## NH4Br (NaCl type, higher-temperature form, for N-Br)
Experimental results
bond length: 3.45 Å

## CaSi2 (I41/amd, α-ThSi2 type, high-pressure high-temperature synthesised form, for Ca-Si)
Experimental results
bond length: 3.08 Å

## KSn2(PO4)3 (R-3, NASICON type, Sn2 site, shortest, for Sn-O, 298 K)
Experimental results
bond length: 2.02 Å

## PbO (yellow, orthorhombic, for Pb-O)
Experimental results
bond length: 2.24 Å

## RbMnCl3(H2O)2 (P-1, β, for Mn-O)
Experimental results
bond length: 2.202 Å

## SrCr2O7 (average bridging Cr-O bond, longer than non-bridging, for Cr-O)
Experimental results
bond length: 1.73 Å

## Sr1.9Ba0.1SiO4 (Pnma, α', shortest Sr-O distance, Sr(1)-O(1), for Sr-O)
Experimental results
bond length: 2.386 Å

## Pb3GeAl10O20 (C2/m, shortest of several, Pb(2) site, for Pb-O)
Experimental results
bond length: 2.31 Å

## Eu1.85Ce0.15Cu0.99Fe0.01O4 (I4/mmm, polycrystal, T' (tetragonal), for Cu-O)
Experimental results
bond length: 1.9534 Å

## Mo17O47 (short metal-metal pair across shared octahedral edge, for Mo-Mo)
Experimental results
bond length: 2.63 Å

## Al2O3 (α, mean metal-oxygen distance in coordination shell, for Al-O)
Experimental results
bond length: 1.91 Å

## NiSO4(H2O)6 (P41212, α, to water molecule III, for Ni-O)
Experimental results
bond length: 2.02 Å

## FeSiO3 (orthoferrosilite, tetrahedron mean, site SiB, for Si-O)
Experimental results
bond length: 1.638 Å

## KBrO3 (R3m, for Br-O)
Experimental results
bond length: 1.649 Å

## GaS (β, for Ga-Ga)
Experimental results
bond length: 2.448 Å

## CrCl2(H2O)4 (for Cr-Cl)
Experimental results
bond length: 2.76 Å

## Al2FeO4 (Fd-3m, spinel, for Al-O)
Experimental results
bond length: 1.95 Å

## GaSb (F-43m, zincblende, for Ga-Sb)
Experimental results
bond length: 2.649 Å

## KF (NaCl type, for K-F)
Experimental results
bond length: 2.67 Å

## NH4VO3 (bridging oxygen, for V-O)
Experimental results
bond length: 1.81 Å

## Gd2SiO5 (RE Oxy A type, mean over 7-coordinated Gd site, for Gd-O)
Experimental results
bond length: 2.39 Å

## NaOsF6 (rhombohedral, for Os-F)
Experimental results
bond length: 1.84 Å

## Fe (Fm-3m, γ, fcc, phase stable above 1183 K, for Fe-Fe)
Experimental results
bond length: 2.58 Å

## ReNCl4 (short triple bond within chain, for Re-N)
Experimental results
bond length: 1.58 Å